Laboratory data

Experiment gives KF a melting point of 1130 K.
Experiment gives K2CrO4 (hexagonal) a melting point of 1240 K.
Experiments find that K2CO3 (hexagonal) has a melting point of 1160 K.
Experiment gives LiCl a melting point of 881 K.
Experiments find that ZnO has a melting point of 2240 K.
Experiments find that NH4HSO4 has a melting point of 420 K.
Experiment gives NO (solid) a melting point of 111 K.
Experiment gives Pb (A1) a melting point of 600 K.
Experiment gives KSb (P21/c) a melting point of 883 K.
Experiments find that SnS has a melting point of 1150 K.
Experiments find that Al4B2O9 (incongruent, peritectic) has a melting point of 1310 K.
Experiment gives P2F4 a melting point of 186 K.
Experiment gives Cd85.1Yb14.9 (icosahedral quasicrystal) a melting point of 909 K.
Experiments find that Al72Pd20Mn8 (icosahedral quasicrystal) has a melting point of 1140 K.
Experiments find that Al4.8Li3Cu (R) has a melting point of 910 K.
Experiment gives CO2 (solid) a melting point of 217 K.
Experiments find that BF3 has a melting point of 146 K.
Experiment gives TeCl2 a melting point of 488 K.
Experiment gives Cl2 (solid) a melting point of 173 K.
Experiment gives IBr a melting point of 315 K.
Experiment gives PbBr2 a melting point of 644 K.
Experiments find that AgInTe2 (I-42d, chalcopyrite) has a melting point of 965 K.
Experiments find that CuTlSe2 (I-42d, chalcopyrite) has a melting point of 680 K.
Experiment gives Dy(NO3)3(H2O)5 (reported as congruent) a melting point of 362 K.
Experiments find that PbCl2 (Pnma, PbCl2 type) has a melting point of 771 K.
Experiment gives Sr(OH)2 a melting point of 808 K.
Experiment gives Mo (Im-3m, bcc) a melting point of 2890 K.
Experiment gives LiAlSi2O6 a melting point of 1700 K.
Experiment gives Mo a melting point of 2870 K.
Experiment gives InP (under its own vapour pressure) a melting point of 1330 K.
Experiments find that CO2 (solid, triple point at 518 kPa) has a melting point of 217 K.
Experiments find that BaTiO3 has a melting point of 1860 K.